Reported measurements

composition	Young's modulus (experimental) [GPa]
Hf (533 K)	118